Reported measurements

[experimental] Os (standard enthalpy of atomisation): cohesive energy = 787 kJ/mol